HBO2 (298 K) by measurement -> standard entropy 38 J/(mol K)
TiO2 (I41/amd, anatase, 298 K) by measurement -> standard entropy 50 J/(mol K)
Cu2As4Se7 (298 K) by measurement -> standard entropy 501 J/(mol K)
K3AsO4 (298 K) by measurement -> standard entropy 238 J/(mol K)
ZrF4 (C2/c, monoclinic, 298 K) by measurement -> standard entropy 105 J/(mol K)
NH4Br (Pm-3m, CsCl type, 298 K) by measurement -> standard entropy 110 J/(mol K)
CaF2 (298 K) by measurement -> standard entropy 68 J/(mol K)
Ca3Al2Si3O12 (grossular, 298 K) by measurement -> standard entropy 255 J/(mol K)